- LiF: Schottky defect formation energy (lab-measured) 2.34 eV
- NaN3 (373 to 603 K): Schottky defect formation energy (lab-measured) 1.9 eV
- NaCl (per vacancy pair): Schottky defect formation energy (lab-measured) 2.3 eV
- NaCl (Fm-3m, NaCl structure, enthalpy): Schottky defect formation energy (lab-measured) 2.44 eV